Laboratory data

By experiment, one obtains for Ni (for T, 670 to 1270 K) a diffusion prefactor D0 of 0.00432 cm²/s.
Measurements on Si (for Tl, 1373 to 1623 K) yield a diffusion prefactor D0 of 16.5 cm²/s.
Measurements on Fe0.92Si0.08 (α, chemical interdiffusion, for Si, 1073 to 1673 K) yield a diffusion prefactor D0 of 35 cm²/s.
By experiment, one obtains for Bi2Te3 (C33, for Cu, along c, 473 to 773 K) a diffusion prefactor D0 of 0.071 cm²/s.
By experiment, one obtains for Cu (fcc, low-temperature part of curved Arrhenius plot, for Cu, 1010 to 1352 K) a diffusion prefactor D0 of 0.13 cm²/s.
By experiment, one obtains for Sn (tetragonal, for Ni, along c) a diffusion prefactor D0 of 0.0199 cm²/s.
Measurements on MgO (for Ni, 2173 to 2733 K) yield a diffusion prefactor D0 of 1.8e-05 cm²/s.
By experiment, one obtains for Ta (0.2-4.3 at.% H, for H, 250 to 573 K) a diffusion prefactor D0 of 0.00044 cm²/s.